Reported measurements

Ga4Li5 (P-3m1, trigonal, for Ga-Ga) by measurement -> bond length 2.68 Å
ReO2 (deformed rutile, monoclinic, for Re-O) by measurement -> bond length 1.99 Å